Experimental results

- Mn (Fm-3m, γ (fcc), for Mn-Mn): bond length (experimental) 2.73 Å
- SrRuO3 (Ru-O(2) bond along c, for Ru-O): bond length (experimental) 1.9835 Å
- NaHSO4 (α, disordered-H tetrahedra, O half donor and half acceptor, for S-O): bond length (experimental) 1.496 Å
- Pu (α (monoclinic), for Pu-Pu): bond length (experimental) 2.5 Å
- Fe2(SO4)3 (P21/c, powder, monoclinic, average for Fe(2) site, for Fe-O, 4.2 K): bond length (experimental) 1.976 Å
- CaLu2O4 (Pnma, CaFe2O4 type, for Lu-O): bond length (experimental) 2.1 Å
- K2Cr2O7 (triclinic, bridging Cr-O bonds, for Cr-O): bond length (experimental) 1.79 Å
- BaB2O4 (within B3O6 ring, approximate, for B-O): bond length (experimental) 1.4 Å